Experimental results

composition, source, ferroelectric Curie temperature [K]
KH2PO4 (most quoted literature value), lab-measured, 123
LiCu2O2 (orthorhombic), lab-measured, 23
HoMnO3 (hexagonal), lab-measured, 1375
KNbO3 (perovskite), lab-measured, 698
GeTe (α (rhombohedral)), lab-measured, 670
LiTaO3 (R3c), lab-measured, 950
"Ni3B7O13I (boracite, approximate)", lab-measured, 64
Ba0.6Sr0.4TiO3 (approximate value), lab-measured, 285
KNbO3, lab-measured, 708.15
"TbMnO3 (perovskite, onset of spiral magnetic order)", lab-measured, 27
Pb5Cr3F19, lab-measured, 555
K0.95Li0.05Ta0.22Nb0.78O3 (thermal expansion anomaly), lab-measured, 480